- Mg (hexagonal, 298 K): elastic constant C33 (measured) 61.6 GPa
- SiO2 (quartz, adiabatic): elastic constant C33 (measured) 105.6 GPa